{"formula": "GaP (25 g load, varies by ±1550 MPa with indenter orientation)", "source": "measured", "Knoop hardness [GPa]": 9.45}
{"formula": "Mo2B5 (rhombohedral/hexagonal)", "source": "measured", "Knoop hardness [GPa]": 23.5}
{"formula": "SiC (ceramic, 100 g load, mixed 4H/6H, powder with 3.36 wt% O, 3.15 g/cm3)", "source": "measured", "Knoop hardness [GPa]": 26.93}
{"formula": "SiC (100 gm load, approximate average over grain sizes, 298 K)", "source": "measured", "Knoop hardness [GPa]": 37}